Reported measurements

In the laboratory, Au (approximate average value, 277 K) shows a density of 19.3 g/cm³.

In the laboratory, S (orthorhombic (yellow), 293 K) shows a density of 2.07 g/cm³.

In the laboratory, SnTe (solid at melting point, 1063 K) shows a density of 6.15 g/cm³.

In the laboratory, K7Hg31 (Ba7Hg31 type, hexagonal, X-ray density, calculated from measured cell) shows a density of 10.36 g/cm³.

In the laboratory, FeAl2GeO5(OH)2 (P-1, carboirite, calculated from unit cell) shows a density of 3.95 g/cm³.

According to lab measurements, Ti2S3 (R-3m, X-ray density) has a density of 3.64 g/cm³.

In the laboratory, Er(IO3)3 (calculated X-ray density) shows a density of 5.95 g/cm³.

According to lab measurements, B2O3(H2O)3 (sassolite) has a density of 1.49 g/cm³.

In the laboratory, Fe0.562Ni0.438 shows a density of 8.17 g/cm³.

In the laboratory, Ca9Si6O18(OH)6(H2O)2 (C2/m, metajennite, I-centred monoclinic cell) shows a density of 2.513 g/cm³.

In the laboratory, VOCl (Pmmn, FeOCl type, 298 K) shows a density of 3.44 g/cm³.

According to lab measurements, NaIO3 (Pnma, orthorhombic) has a density of 4.4 g/cm³.

According to lab measurements, MgSO4(H2O)5 (P-1, pentahydrite) has a density of 1.904 g/cm³.

In the laboratory, P4S10 shows a density of 2.08 g/cm³.

In the laboratory, Ti3SiC2 shows a density of 4.51 g/cm³.

According to lab measurements, La3InS6 (P21212, La3InS6 type) has a density of 5.1 g/cm³.

In the laboratory, GaAs (from 300 K density and measured thermal expansion, 150 K) shows a density of 5.329 g/cm³.

In the laboratory, CaTiO3 (perovskite, natural mineral, 3.0 wt% rare-earth oxides, 1.2% Nb2O5) shows a density of 4.06 g/cm³.

According to lab measurements, Nd2Mn3(NO3)12(H2O)24 has a density of 2.114 g/cm³.

According to lab measurements, RhBe3.4 has a density of 5.314 g/cm³.

In the laboratory, Cs2S2O6 (hexagonal, X-ray density, 293 K) shows a density of 3.503 g/cm³.

According to lab measurements, Fe7S8 (pyrrhotite, hexagonal, 293 K) has a density of 4.6 g/cm³.

In the laboratory, BaPt(CN)4Br2(H2O)4.5 (P4/mnc) shows a density of 2.96 g/cm³.

According to lab measurements, ReCl5 has a density of 3.98 g/cm³.